Q: What unit cell has been measured for CuEu2S3 (Pnam setting)?
A: a = 10.347 Å, b = 12.863 Å, c = 3.954 Å.

Q: What unit cell has been measured for Mg1.6Fe0.8Ti0.6O4 (Fd-3m, polycrystal, spinel, slowly cooled from 1200 C)?
A: a = 8.413 Å.

Q: What unit cell has been measured for KNiF3 (perovskite (E2_1), indexed as cubic perovskite type)?
A: a = 4.013 Å.

Task: give the experimental result for HgS (B9).
Answer: unit cell a = 4.16 Å, c = 9.52 Å

Task: give the experimental result for Pb2Ca7Si6O14(OH)10(SO4)2 (roeblingite).
Answer: unit cell a = 13.27 Å, c = 13.09 Å

Q: What unit cell has been measured for Ga3Ho (P63/mmc, δ, β-Al3Pu type)?
A: a = 6.084 Å, c = 14.061 Å.

Task: give the experimental result for PrCo4P9Ge3 (Im-3, filled skutterudite).
Answer: unit cell a = 7.917 Å

Task: give the experimental result for Sc2(SeO4)3 (monoclinic).
Answer: unit cell a = 8.899 Å, b = 9.212 Å, c = 15.179 Å

Task: give the experimental result for InS.
Answer: unit cell a = 3.94 Å, b = 4.44 Å, c = 10.64 Å

Task: give the experimental result for HfMo2 (Fd-3m, C15 Cu2Mg type).
Answer: unit cell a = 7.56 Å

Task: give the experimental result for BiO(OH)0.5Cl0.5 (daubréeite).
Answer: unit cell a = 3.86 Å, c = 7.41 Å

Task: give the experimental result for CrCl2.
Answer: unit cell b = 5.98 Å

Task: give the experimental result for SbV3 (Pm-3n, A15).
Answer: unit cell a = 4.932 Å

Task: give the experimental result for La1.25Ba1.75Cu2O5.745 (powder, Sr3Ti2O7-derived, tetragonal).
Answer: unit cell a = 3.892 Å, c = 20.891 Å

Q: What unit cell has been measured for Ag3SbS3 (R3c)?
A: a = 11.09 Å, c = 8.76 Å.

Q: What unit cell has been measured for Ca3La2Sn3S12 (hexagonal)?
A: a = 11.6 Å, c = 3.941 Å.

Task: give the experimental result for CaMnF6 (powder, hexagonal).
Answer: unit cell a = 5.21 Å, c = 14.13 Å

Q: What unit cell has been measured for SiO2 (β-quartz, 873 K)?
A: a = 5.01 Å, c = 5.47 Å.

Task: give the experimental result for Ca5Pb5(OH)2(PO4)6 (P63/m, H5_7 type).
Answer: unit cell a = 9.62 Å, c = 7.08 Å

Task: give the experimental result for Ba3Zn0.7Co0.3NbTaO9 (ceramic, perovskite, hexagonal cell).
Answer: unit cell a = 5.782 Å, c = 7.087 Å

Task: give the experimental result for CdS (P63mc, film, wurtzite, nanocrystalline film on silicon nanopillar array, B-doped, B:Cd 0.001 in solution).
Answer: unit cell a = 4.129 Å, c = 6.752 Å

Q: What unit cell has been measured for IrSb (P63/mmc, NiAs type, 298 K)?
A: a = 3.978 Å, c = 5.521 Å.

Q: What unit cell has been measured for Fe (Im-3m, bcc, high-temperature phase, above 1394 C)?
A: a = 2.932 Å.

Q: What unit cell has been measured for Ti2InN (P63/mmc)?
A: a = 3.07 Å, c = 13.97 Å.

Q: What unit cell has been measured for Nb3Sn (cubic, 300 K)?
A: a = 5.3 Å.

Task: give the experimental result for KNbO3 (orthorhombic perovskite, pseudo-monoclinic perovskite subcell, a = b, not the orthorhombic cell, 293 K).
Answer: unit cell a = 4.038 Å

Task: give the experimental result for K0.73Na0.26Al0.98Si3.02O8 (I4/m, polycrystal, hollandite (liebermannite), recovered from high pressure, in multiphase aggregate).
Answer: unit cell a = 9.316 Å, c = 2.724 Å

Task: give the experimental result for La2Be2O5.
Answer: unit cell a = 7.53 Å, b = 7.35 Å, c = 7.44 Å

Q: What unit cell has been measured for Ca2Mg0.8Al0.4Si1.8O7 (P-421m, powder, melilite)?
A: a = 7.798 Å, c = 5.023 Å.

Q: What unit cell has been measured for Mo2GaC (MAX phase)?
A: a = 3.01 Å, c = 13.18 Å.

Task: give the experimental result for Ge4Bi2Te7 (trigonal).
Answer: unit cell c = 72.847 Å

Task: give the experimental result for Fe3(PO4)2(H2O)8 (vivianite, 298 K).
Answer: unit cell a = 10.08 Å, b = 13.43 Å, c = 4.7 Å